composition & method & smallest direct gap [eV] \\
\hline
Si (Fd-3m, diamond, 300 K) & experiment & 3.3 \\
Cu1.8Se & experiment & 2.2 \\
Si (approximate value) & experiment & 3.5 \\
LiTaO3 (298 K) & experiment & 4.9 \\